Laboratory data

## Pb5Sb8S17 (plagionite)
Lab-measured results
unit cell: a = 13.462 Å

## (PbS)1.13TaS2 (orthorhombic misfit layer, PbS sublattice)
Lab-measured results
unit cell: c = 23.962 Å

## Pb16Sb18S43 (playfairite)
Lab-measured results
unit cell: a = 45.4 Å, b = 8.29 Å, c = 21.3 Å

## NiSi (orthorhombic)
Lab-measured results
unit cell: c = 5.695 Å

## Hg3Tl4As8Sb2S20 (vrbaite)
Lab-measured results
unit cell: a = 13.35 Å

## La0.8Sr0.2Ga0.8Mg0.15Fe0.05O3 (Pm-3m, powder, cubic perovskite, oxygen-deficient (O3-delta), nominal composition, sintered at 1450 C, impurity phases present)
Lab-measured results
unit cell: a = 3.918 Å

## Al0.0168Zn0.9832 (α, hexagonal, supersaturated solid solution)
Lab-measured results
unit cell: c = 4.98 Å

## NaSi2 (tetragonal)
Lab-measured results
unit cell: a = 4.97 Å, c = 16.7 Å

## AgErSe2
Lab-measured results
unit cell: a = 6.88 Å, b = 13.79 Å, c = 4.175 Å

## Be3N2 (Ia-3, D5_3 (bixbyite type))
Lab-measured results
unit cell: a = 8.15 Å

## Ti2Co21B6 (Fm-3m, 298 K)
Lab-measured results
unit cell: a = 10.537 Å

## C (P63/mmc, graphite)
Lab-measured results
unit cell: a = 2.456 Å, c = 6.696 Å

## WCl6 (R-3, α)
Lab-measured results
unit cell: a = 6.1 Å, c = 16.71 Å

## Fe10.2Mn6.8Gd2 (R-3m, powder, Th2Zn17 type)
Lab-measured results
unit cell: a = 8.545 Å, c = 12.465 Å

## Cu2CdGeS4 (orthorhombic)
Lab-measured results
unit cell: a = 7.702 Å

## Dy6MnGe2S14 (hexagonal)
Lab-measured results
unit cell: a = 9.817 Å

## CsMoO2F3 (powder)
Lab-measured results
unit cell: a = 5.492 Å, b = 6.457 Å, c = 14.124 Å

## Fe2SiO4 (fayalite)
Lab-measured results
unit cell: a = 6.09 Å, b = 10.48 Å, c = 4.822 Å

## Y2FeBe2(SiO4)2O2 (gadolinite, natural mineral)
Lab-measured results
unit cell: a = 9.89 Å, b = 7.55 Å

## Na2(Al2Si3)O10(H2O)2 (natrolite)
Lab-measured results
unit cell: a = 18.3 Å, b = 18.55 Å, c = 6.58 Å

## Fe3O4 (film, magnetite, polycrystalline film on Si)
Lab-measured results
unit cell: a = 8.39 Å

## Al2Si2O5(OH)4 (dickite, 298 K)
Lab-measured results
unit cell: a = 5.15 Å, b = 8.94 Å, c = 14.424 Å

## YNbO4 (I41/a, fergusonite-(Y), scheelite type)
Lab-measured results
unit cell: a = 5.16 Å, c = 10.89 Å

## Cu9Fe8S16 (I-43m, talnakhite)
Lab-measured results
unit cell: a = 10.59 Å